Laboratory data

[measured] Pb (Debye fit to heat capacity at T near Debye temperature, calorimetric): Debye temperature = 88 K
[measured] Pb (elastic): Debye temperature = 83 K
[measured] CuInSe2 (limit T to 0 K): Debye temperature = 222 K
[measured] Mg1.8Fe0.2SiO4 (Pnma, olivine, elastic, 1000 K): Debye temperature = 688 K
[measured] Tl (calorimetric): Debye temperature = 87.9 K
[measured] Pb (Bloch-Grüneisen fit to resistivity, resistivity): Debye temperature = 86 K
[measured] Na (average over temperature range of specific-heat data, calorimetric): Debye temperature = 160 K
[measured] Pb5(SiO4)(VO4)2 (hexagonal, Hill average from measured single-crystal stiffnesses, elastic, 298 K): Debye temperature = 240.4 K
[measured] Cu (Fm-3m, fcc, calorimetric, 298 K): Debye temperature = 320 K
[measured] Tl2Ba2Ca2Cu3O10 (Tl-2223, low-temperature limit, calorimetric): Debye temperature = 270 K
[measured] Ag (extrapolated to 0 K, calorimetric, 0 K): Debye temperature = 225.3 K
[measured] NaCl (Fm-3m, NaCl structure, from elastic constants, elastic): Debye temperature = 306.1 K
[measured] PbS (calorimetric, 200 K): Debye temperature = 227 K
[measured] Cr (Im-3m, bcc, low-temperature limit, calorimetric): Debye temperature = 600 K
[measured] C (diamond, natural diamond, extrapolated to 0 K, calorimetric): Debye temperature = 2219 K
[measured] MnO (elastic, 298 K): Debye temperature = 525.7 K
[measured] MnB (calorimetric): Debye temperature = 356 K
[measured] YBa2Cu4O8 (minimum of effective Debye temperature from heat capacity, calorimetric, 20 K): Debye temperature = 350 K
[measured] Hg (solid, fit at T near theta/2, calorimetric): Debye temperature = 100 K
[measured] Se (hexagonal): Debye temperature = 150 K
[measured] BeO (approximate): Debye temperature = 1200 K
[measured] Mn (Debye fit where cv is half the Dulong-Petit value, calorimetric): Debye temperature = 400 K
[measured] Rb (low-temperature value): Debye temperature = 56 K
[measured] Pd (bulk value, listed beside LEED surface values): Debye temperature = 273 K